Pb(Zn0.3067Nb0.6133Ti0.08)O3 (poled along [111], along [111], 298 K) was studied experimentally, and its static permittivity equals 1000. Mg0.45Cr0.4Fe0.7O2.1 (microwave; nominal composition 45MgO-20Cr2O3-35Fe2O3 mol%) was studied experimentally, and its static permittivity equals 9.6. As measured, KH2PO4 (unclamped, low frequency, along c) is found to have a static permittivity of 21. Nb2O5 (film, anodic oxide film on Ta-Nb alloy) was studied experimentally, and its static permittivity equals 41.